Reported measurements

composition	Young's modulus (lab-measured) [GPa]
Au10Sn (β)	88
Al (minimum over crystal directions)	62.7
Re (polycrystal, as wrought, 293 K)	464
Fe3O4 (magnetite, mineral average)	219